NaMg(H2O)2BP2O8(H2O) (hexagonal, calculated from X-ray cell) | experimental | density 2.42 g/cm³
Be3P2 (Ia-3, anti-Mn2O3 type, 298 K) | experimental | density 2.25 g/cm³
Cd (specific gravity 60/60 F, 289 K) | experimental | density 8.65 g/cm³
SiO2 (α-quartz (high, hexagonal), high-temperature form, stable 573-870 C) | experimental | density 2.53 g/cm³
Fe2O3 (maghemite, cubic) | experimental | density 4.88 g/cm³
VN (Fm-3m, B1) | experimental | density 6.04 g/cm³
Ni3S4 (cubic, 298 K) | experimental | density 4.77 g/cm³
CePO4 (P21/c, monazite, from X-ray cell) | experimental | density 5.226 g/cm³
KAlSi2O6 (leucite, specific gravity of mineral) | experimental | density 2.5 g/cm³
Mg (polycrystal, microwave-sintered pellet) | experimental | density 1.738 g/cm³
LiF (298 K) | experimental | density 2.638 g/cm³
Na1.2K2.8Al4Si14O36(H2O)14.4 (zeolite T) | experimental | density 2.12 g/cm³
V (298 K) | experimental | density 6.02 g/cm³
Cu2GeTe3 (tetragonal, experimental, not X-ray) | experimental | density 5.95 g/cm³
CdTe (polycrystal, hot-pressed) | experimental | density 5.85 g/cm³
CdS (F-43m, hawleyite, cubic, 298 K) | experimental | density 4.834 g/cm³
TiN (cubic, 298 K) | experimental | density 5.39 g/cm³
Mg2(BO3)1.14F0.58 (Pna21, α) | experimental | density 3.07 g/cm³
Cu2OCl2 (Fddd, melanothallite) | experimental | density 4.08 g/cm³
K (given as specific gravity) | experimental | density 0.862 g/cm³
La (298 K) | experimental | density 6.15 g/cm³
SeBr4 (P31c, trigonal) | experimental | density 3.97 g/cm³
C (carbon whisker, given as specific gravity) | experimental | density 2.2 g/cm³
As2Se3 (amorphous, bulk glass) | experimental | density 4.62 g/cm³
Pb (fc cubic, 293 K) | experimental | density 11.3 g/cm³
NaY3SiS7 (hexagonal) | experimental | density 3.821 g/cm³
PbCl(OH) (laurionite) | experimental | density 6.2 g/cm³
KMg2H(B6O8(OH)5)2(H2O)4 (kaliborite) | experimental | density 2.1 g/cm³
Ca4B10O19(H2O)7 (priceite) | experimental | density 2.42 g/cm³
Ni5TaB2 | experimental | density 10.5 g/cm³
LiGaAs2O7 (monoclinic, X-ray density from lattice parameters) | experimental | density 4.543 g/cm³
Ag3.4Hg2.3GeSe6 (δ, cubic) | experimental | density 7.5 g/cm³